Values from experiment

Measurements on KBr yield a Schottky defect formation energy of 2.3 eV. By experiment, one obtains for CsCl (Pm-3m, CsCl type, per Schottky pair) a Schottky defect formation energy of 1.9 eV. Measurements on KI (doped material) yield a Schottky defect formation energy of 2.2 eV. Measurements on NaF (analysis without long-range electrostatic interactions) yield a Schottky defect formation energy of 2.6 eV. By experiment, one obtains for PbBr2 a Schottky defect formation energy of 1.5 eV. By experiment, one obtains for KCl (Fm-3m, NaCl structure) a Schottky defect formation energy of 2.2 eV. Measurements on UO2 (Fm-3m, fluorite, approximate, inferred from cation diffusion) yield a Schottky defect formation energy of 6.5 eV. By experiment, one obtains for LiCl (Fm-3m, NaCl structure) a Schottky defect formation energy of 2.2 eV.